Laboratory data

[measured] Fe3(PO4)2(OH)2 (at 589 nm, barbosalite, mean index, natural mineral, minor Mn): refractive index = 1.81
[measured] SrLaAlO4 (at 589 nm, middle principal value): refractive index = 1.9663
[measured] CuCl (F-43m, zinc blende): refractive index = 2.1
[measured] Nd2O3 (film, at 550 nm, substrate at 300 C during deposition): refractive index = 2
[measured] CaF2 (at 500 nm): refractive index = 1.44
[measured] TlBr (at 18519 nm): refractive index = 2.25
[measured] AlAs (at 2000 nm, 300 K): refractive index = 2.87
[measured] LiFeO2 (at 589 nm): refractive index = 2.14
[measured] ZrO2 (film, sol-gel dip coating, visible): refractive index = 1.98
[measured] NaCu2(SO4)2OH(H2O) (C2/m, at 589 nm, natrochalcite, middle principal value): refractive index = 1.655
[measured] Si3N4 (amorphous, film, at 546 nm, CVD film): refractive index = 1.96
[measured] Al2O3 (at 92 nm): refractive index = 1.2
[measured] SrCO3 (at 589 nm, strontianite, least principal value): refractive index = 1.515
[measured] CsBr (at 546.1 nm, 300 K): refractive index = 1.7019
[measured] Ba(BO2)2 (at 589 nm, middle principal value): refractive index = 1.676
[measured] Pt(NH3)2Br2 (isomer with NH3 trans to NH3, least principal value): refractive index = 1.73